K (electrical conductivity) by measurement -> resistivity 7.19 μΩ cm
Co0.39Ni0.61 (electrodeposited) by measurement -> resistivity 10.8 μΩ cm
Hf (polycrystal, 500 K) by measurement -> resistivity 63.1 μΩ cm
Cu (polycrystal, 99.92% Cu, 0.04% O) by measurement -> resistivity 1.71 μΩ cm
Gd (hexagonal, in the basal plane, 298 K) by measurement -> resistivity 131 μΩ cm
Mo (293 K) by measurement -> resistivity 5.78 μΩ cm
CrN (298 K) by measurement -> resistivity 640.2 μΩ cm
K (293 K) by measurement -> resistivity 6.87 μΩ cm
Ag (273 K) by measurement -> resistivity 1.468 μΩ cm
Ti2AlC (211 MAX phase, 300 K) by measurement -> resistivity 36 μΩ cm
Ni81Fe19 (298 K) by measurement -> resistivity 22 μΩ cm
Rb (bcc, 293 K) by measurement -> resistivity 12.84 μΩ cm